{"formula": "Bi4Ti2.98Nb0.01Ta0.01O12 (ceramic, 298 K)", "source": "measured", "piezoelectric coefficient d33 [pC/N]": 26}
{"formula": "Gd2(MoO4)3", "source": "measured", "piezoelectric coefficient d33 [pC/N]": 0.5}
{"formula": "Bi0.465Na0.4K0.065Ba0.07TiO3 (ceramic, 001-textured 93%, BaTiO3 template)", "source": "measured", "piezoelectric coefficient d33 [pC/N]": 190}
{"formula": "LiGaO2", "source": "measured", "piezoelectric coefficient d33 [pC/N]": 8.6}
{"formula": "BaTiO3 (ceramic, perovskite, poled ceramic, sample I, 298 K)", "source": "measured", "piezoelectric coefficient d33 [pC/N]": 191}
{"formula": "Pb(Mg0.2167Nb0.4333Ti0.35)O3 (ceramic, perovskite, poled ceramic, 298 K)", "source": "measured", "piezoelectric coefficient d33 [pC/N]": 270}
{"formula": "Bi4Ti3O12 (ceramic, 298 K)", "source": "measured", "piezoelectric coefficient d33 [pC/N]": 7}
{"formula": "Na0.5Bi4.5Ti4O15 (ceramic, 298 K)", "source": "measured", "piezoelectric coefficient d33 [pC/N]": 18}
{"formula": "Na0.475K0.475Ca0.05Nb0.95Ti0.05O3 (ceramic)", "source": "measured", "piezoelectric coefficient d33 [pC/N]": 241}
{"formula": "BaTiO3 (parallel to polarisation, typical value)", "source": "measured", "piezoelectric coefficient d33 [pC/N]": 130}
{"formula": "Bi3.97Ce0.03Ti2.98(WNb)0.01O12 (ceramic, 298 K)", "source": "measured", "piezoelectric coefficient d33 [pC/N]": 40.2}
{"formula": "Na0.375Bi0.375Sr0.25TiO3 (ceramic, perovskite)", "source": "measured", "piezoelectric coefficient d33 [pC/N]": 60}